formula	density (experimental) [g/cm³]
Ni (initial density of shock-compression sample)	8.86